Values from experiment

composition, source, Curie-Weiss temperature [K]
"NdAlO3 (powder, Curie-Weiss fit above 550 K)", experimental, -237